- Ba4.2Sm9.2Ti18O54 (ceramic, at microwave frequency): static permittivity (measured) 80
- Al2O3 (ceramic, HVOF-sprayed coating, at 1 MHz): static permittivity (measured) 7.9